| Compound | Band gap (eV) |
|---|---|
| GaP0.5As0.5 | 2.03 |
| LaRu4P12 | 0 |